{"formula": "CdTe (F-43m, zincblende, along [110])", "source": "experimental", "longitudinal speed of sound [km/s]": 3.41}